{"formula": "Y", "source": "lab-measured", "melting point [°C]": 1510}
{"formula": "NbB2 (melting or dissociation, not distinguished)", "source": "lab-measured", "melting point [°C]": 3000}
{"formula": "EuF2", "source": "lab-measured", "melting point [°C]": 1380}
{"formula": "F2O (solid, triple point)", "source": "lab-measured", "melting point [°C]": -224}
{"formula": "TaN (hcp)", "source": "lab-measured", "melting point [°C]": 2980}
{"formula": "Fe", "source": "lab-measured", "melting point [°C]": 1530}
{"formula": "Be2C (cubic)", "source": "lab-measured", "melting point [°C]": 2150}
{"formula": "V2C (incongruent, peritectic, carbon-rich V2C)", "source": "lab-measured", "melting point [°C]": 2160}